formula	Curie temperature (experimental) [K]
Ni2FeGa (Heusler, cubic parent phase)	430
La0.6Sr0.4Fe0.15Mn0.85O3 (polycrystal)	187
CoMnSb (F-43m, C1b half-Heusler, approximate)	471
Nd0.5Sr0.5MnO3 (approximate; ferromagnetic metal above charge-ordering transition)	250
Ni2MnGa (Fm-3m, L2_1)	376
Y2Co7B3	315
(Cr0.9Mn0.1)2GeC (polycrystal, MAX phase, nominal composition, minor Cr5Ge3Cx impurity)	320
Gd (P63/mmc, hcp)	292